Experimental results

In the laboratory, InSb (mean value) shows an electron mass of 0.013 m_e. According to lab measurements, SnO2 (film, 2.5e+20 carriers per cm³, F-doped, 0.74% F:Sn, optical mass, 298 K) has an electron mass of 0.28 m_e. According to lab measurements, InP (band-edge, conduction band minimum at zone centre) has an electron mass of 0.081 m_e. In the laboratory, GaAs (5.4e+18 carriers per cm³, optical mass, n-type) shows an electron mass of 0.086 m_e. According to lab measurements, GaAs (F-43m, film, 1e+13 carriers per cm³, zincblende, high-purity epitaxial, 4 to 115 K) has an electron mass of 0.0648 m_e. In the laboratory, CdS (n-type, Ga-doped, conduction band bottom) shows an electron mass of 0.22 m_e. In the laboratory, InGaZnO4 (amorphous, film) shows an electron mass of 0.3 m_e. According to lab measurements, ZnS (hexagonal (C6v)) has an electron mass of 0.28 m_e. According to lab measurements, ZnTe has an electron mass of 0.13 m_e. According to lab measurements, PbTe (transverse) has an electron mass of 0.02 m_e. According to lab measurements, CuInTe2 (density-of-states, donor degeneracy factor 1/2 assumed) has an electron mass of 0.155 m_e. In the laboratory, InSb (300 K) shows an electron mass of 0.0118 m_e.